Reported measurements

[measured] NaNO2: melting point = 284 °C